Measured properties

## ThS (face-centred cubic)
Measured results
formation enthalpy: -418.7 kJ/mol

## LiBr
Measured results
formation enthalpy: -350.91 kJ/mol

## PbS (298 K)
Measured results
formation enthalpy: -94 kJ/mol

## Cs2SeO4 (orthorhombic)
Measured results
formation enthalpy: -1136 kJ/mol

## AlCr2 (β)
Measured results
formation enthalpy: -32.7 kJ/mol

## InI (orthorhombic, 298 K)
Measured results
formation enthalpy: -115.9 kJ/mol

## UO2(OH)2 (298 K)
Measured results
formation enthalpy: -1533.9 kJ/mol

## MoO3 (298 K)
Measured results
formation enthalpy: -755.3 kJ/mol

## Sm2WO6
Measured results
formation enthalpy: -2825 kJ/mol

## Cu2S (chalcocite, 298 K)
Measured results
formation enthalpy: -80 kJ/mol

## ZrO2
Measured results
formation enthalpy: -1081 kJ/mol

## C (Fd-3m, diamond, 298 K)
Measured results
formation enthalpy: 1.879 kJ/mol

## FeS (troilite, 298.15 K)
Measured results
formation enthalpy: -101.3 kJ/mol

## NiP2 (relative to white phosphorus, 298 K)
Measured results
formation enthalpy: -129.3 kJ/mol

## NH4F (ZnO type)
Measured results
formation enthalpy: -469 kJ/mol

## Sm2O3
Measured results
formation enthalpy: -1810 kJ/mol